Values from experiment

Te (low-temperature limit, calorimetric) | measured | Debye temperature 153 K
Cu (fcc) | measured | Debye temperature 315 K